- Cu (lattice diffusion, for Cu): activation energy of diffusion (measured) 2.1 eV
- InSb (for Cd, 523 to 773 K): activation energy of diffusion (measured) 1.1 eV
- Ni (for H): activation energy of diffusion (measured) 0.41146 eV
- SiO2 (for Sb): activation energy of diffusion (measured) 8.75 eV